{"formula": "CsCdTmTe3 (orthorhombic, X-ray density)", "source": "measured", "density [g/cm³]": 6.036}
{"formula": "Pb3O4 (minium, 298 K)", "source": "measured", "density [g/cm³]": 9.1}
{"formula": "AlPO4 (berlinite, 298 K)", "source": "measured", "density [g/cm³]": 2.62}
{"formula": "Na2B4O7(H2O)10 (borax, monoclinic)", "source": "measured", "density [g/cm³]": 1.7}
{"formula": "B4C", "source": "measured", "density [g/cm³]": 2.52}
{"formula": "Ag8SiSe6 (cubic, directly measured, not X-ray, 298 K)", "source": "measured", "density [g/cm³]": 6.95}
{"formula": "Zn0.8Mn0.2Se (P63mc, wurtzite, X-ray density)", "source": "measured", "density [g/cm³]": 5.0685}
{"formula": "YbRh1.4Sn4.6 (phase I, primitive cubic, 298 K)", "source": "measured", "density [g/cm³]": 8.9}
{"formula": "CaMg0.5W0.5O3 (perovskite, from unit-cell volume)", "source": "measured", "density [g/cm³]": 5.59}
{"formula": "Li2ThN2 (P-3)", "source": "measured", "density [g/cm³]": 6.95}
{"formula": "Ca2B5O8(OH)2Cl (Cc, hilgardite, calculated from lattice constants)", "source": "measured", "density [g/cm³]": 2.694}
{"formula": "CuNH4MoS4 (I-4, powder, tetragonal)", "source": "measured", "density [g/cm³]": 2.94}
{"formula": "EuFeO3 (Pnma, X-ray density)", "source": "measured", "density [g/cm³]": 7.338}
{"formula": "Sn (gray, 300 K)", "source": "measured", "density [g/cm³]": 5.8466}
{"formula": "VOCl2 (293 K)", "source": "measured", "density [g/cm³]": 2.88}
{"formula": "HgS (cinnabar, specific gravity of mineral)", "source": "measured", "density [g/cm³]": 8.09}
{"formula": "Mg5(CO3)4(OH)2(H2O)4 (hydromagnesite)", "source": "measured", "density [g/cm³]": 2.254}
{"formula": "Al2O3 (trigonal, theoretical full density)", "source": "measured", "density [g/cm³]": 3.99}
{"formula": "AgIO3 (Pca21, orthorhombic)", "source": "measured", "density [g/cm³]": 5.89}
{"formula": "Pb6Sb6S14(S3) (moëloite, orthorhombic, calculated from X-ray cell)", "source": "measured", "density [g/cm³]": 5.86}
{"formula": "KIO4 (tetragonal, 288 K)", "source": "measured", "density [g/cm³]": 3.618}
{"formula": "AgLa3SnS7 (hexagonal, calculated from lattice parameters)", "source": "measured", "density [g/cm³]": 5.158}
{"formula": "Ca3Fe2(SiO4)3 (garnet)", "source": "measured", "density [g/cm³]": 3.75}
{"formula": "NiAs (niccolite)", "source": "measured", "density [g/cm³]": 7.78}
{"formula": "Mn2SeBr2 (yellow-grey form, before heating to 100 C)", "source": "measured", "density [g/cm³]": 3.92}
{"formula": "NaI (cubic, Tl-doped scintillator host)", "source": "measured", "density [g/cm³]": 3.7}
{"formula": "NH4Al(SO4)2 (298 K)", "source": "measured", "density [g/cm³]": 2.45}
{"formula": "ZnAl2Se4 (I-4, defect chalcopyrite)", "source": "measured", "density [g/cm³]": 4.37}
{"formula": "Pd (metallurgical (wrought) metal)", "source": "measured", "density [g/cm³]": 12.02}
{"formula": "SrCO3 (Pnma, strontianite, given as specific gravity)", "source": "measured", "density [g/cm³]": 3.78}
{"formula": "AgI (F-43m, miersite, zincblende)", "source": "measured", "density [g/cm³]": 5.68}
{"formula": "LiI (Fm-3m, B1)", "source": "measured", "density [g/cm³]": 4.06}